Values from experiment

Si (standard enthalpy of atomization, not 0 K, 298 K) | lab-measured | cohesive energy 450 kJ/mol
B (standard enthalpy of atomization at 298 K, 298 K) | lab-measured | cohesive energy 590 kJ/mol
Tl (extrapolated to the melting point) | lab-measured | cohesive energy 176 kJ/mol
Ag (standard enthalpy of atomization) | lab-measured | cohesive energy 284 kJ/mol
Co (atomisation enthalpy at 298 K, 298 K) | lab-measured | cohesive energy 427 kJ/mol
Bi (atomization enthalpy at 298 K, not 0 K, 298 K) | lab-measured | cohesive energy 209.6 kJ/mol
Ti (heat of sublimation at 25 C, 298 K) | lab-measured | cohesive energy 469.3 kJ/mol
Cs (standard atomisation enthalpy) | lab-measured | cohesive energy 76 kJ/mol
Ge (standard enthalpy of atomization) | lab-measured | cohesive energy 377 kJ/mol
Pu (standard enthalpy of atomisation) | lab-measured | cohesive energy 364.4 kJ/mol
Si (Fd-3m, diamond structure, enthalpy of atomisation) | lab-measured | cohesive energy 456 kJ/mol
Na (enthalpy of sublimation) | lab-measured | cohesive energy 109 kJ/mol
Sb (standard sublimation enthalpy, 298 K) | lab-measured | cohesive energy 264.4 kJ/mol
Rb (enthalpy of atomisation at 25 C, 298 K) | lab-measured | cohesive energy 82 kJ/mol
AuCl | lab-measured | cohesive energy 526 kJ/mol
Au (heat of sublimation) | lab-measured | cohesive energy 368.2 kJ/mol
C | lab-measured | cohesive energy 716.1 kJ/mol
Ir (atomization enthalpy of standard state, 298 K) | lab-measured | cohesive energy 669 kJ/mol
Cs (atomisation enthalpy at 298 K, from the element's standard state, 298 K) | lab-measured | cohesive energy 78.2 kJ/mol
Hf (hcp, standard enthalpy of atomisation, 298 K) | lab-measured | cohesive energy 619.2 kJ/mol
PbTe | lab-measured | cohesive energy 465 kJ/mol
Os (hexagonal, standard enthalpy of atomization at 298 K, 298 K) | lab-measured | cohesive energy 789.9 kJ/mol
Pt (atomization enthalpy at 298 K, 298 K) | lab-measured | cohesive energy 565 kJ/mol
Sn (diamond structure) | lab-measured | cohesive energy 303 kJ/mol